According to lab measurements, InP (at 399.9 nm, 245 K) has an extinction coefficient of 1.6063.
In the laboratory, Zn (at 254 nm) shows an extinction coefficient of 1.22.